{"formula": "GaN (film, n-type, Mg-implanted 60 keV 1e13 cm-2, annealed 1250 C, residual implantation damage, in the basal plane, Hall)", "source": "measured", "electron mobility [cm²/(V s)]": 80}
{"formula": "Si (purest material, drift, 300 K)", "source": "measured", "electron mobility [cm²/(V s)]": 1450}
{"formula": "Si (n-type, approximate, 298 K)", "source": "measured", "electron mobility [cm²/(V s)]": 1400}
{"formula": "FeS2 (cubic)", "source": "measured", "electron mobility [cm²/(V s)]": 200}
{"formula": "In0.72Ga0.28As0.60P0.40 (film, 9.8e+17 carriers per cm³, Ge-doped n-type LPE layer, nominal composition, Hall, 300 K)", "source": "measured", "electron mobility [cm²/(V s)]": 1330}
{"formula": "InP (F-43m, zincblende, intrinsic, 300 K)", "source": "measured", "electron mobility [cm²/(V s)]": 4600}
{"formula": "Ga0.5In0.5P (2e+15 carriers per cm³, n-type, undoped, 300 K)", "source": "measured", "electron mobility [cm²/(V s)]": 3000}
{"formula": "GaAs (4.1e+15 carriers per cm³, n-type, oxygen-doped, 300 K)", "source": "measured", "electron mobility [cm²/(V s)]": 5460}
{"formula": "SnO2 (film, 6e+20 carriers per cm³, Sb-doped, spray pyrolysis film)", "source": "measured", "electron mobility [cm²/(V s)]": 12}
{"formula": "GaAs (intrinsic, low impurity concentration, 500 K)", "source": "measured", "electron mobility [cm²/(V s)]": 3200}
{"formula": "TlBiTe2 (R-3m, 5e+19 carriers per cm³, rhombohedral, degenerate, Hall, 300 K)", "source": "measured", "electron mobility [cm²/(V s)]": 64}
{"formula": "CdTe (F-43m, 1e+17 carriers per cm³, cubic, n-type, grown from Cd solution at 850 C, Hall, 293 K)", "source": "measured", "electron mobility [cm²/(V s)]": 780}
{"formula": "In2O3 (film, 3.4e+19 carriers per cm³, 0.3 at.% Eu-doped, sprayed, as deposited, Hall)", "source": "measured", "electron mobility [cm²/(V s)]": 6.1}
{"formula": "SnO2 (film, 9.8e+20 carriers per cm³, spray pyrolysis transparent conducting film, fine-grained, heavily doped)", "source": "measured", "electron mobility [cm²/(V s)]": 11}
{"formula": "InP (film, 5e+15 carriers per cm³, n-type, compensated, grown with tertiarybutylphosphine, Hall, 77 K)", "source": "measured", "electron mobility [cm²/(V s)]": 26400}
{"formula": "GaAs (film, 3.6e+17 carriers per cm³, n-type, Si-doped epitaxial layer, 293 K)", "source": "measured", "electron mobility [cm²/(V s)]": 3520}